Measured properties

Task: give the experimental result for Cu5Te3 (at 640 nm, weissite, R2, higher of the bireflectance pair).
Answer: reflectance 31.6 %

Q: What reflectance has been measured for Bi (bismuth, white-light average, not a single wavelength)?
A: 67 %.

Q: What reflectance has been measured for PdCu3 (P4mm, at 470 nm, nielsenite)?
A: 57.6 %.

Q: What reflectance has been measured for Au0.354Ag0.646 (at 541 nm, 500 fine)?
A: 89.4 %.

Task: give the experimental result for Ag (film, at 700 nm, freshly evaporated mirror coating, 293 K).
Answer: reflectance 98.5 %

Task: give the experimental result for Zn (at 1650.9 nm, in the basal plane).
Answer: reflectance 90.5 %

Q: What reflectance has been measured for Au (at 632 nm)?
A: 93 %.

Task: give the experimental result for Mo (at 1000 nm, polished, near-normal incidence).
Answer: reflectance 58.2 %